When SnO (298 K) is measured, the formation enthalpy is -286 kJ/mol.

Researchers measured LiCl (298.15 K) and found that its formation enthalpy is -408.7 kJ/mol.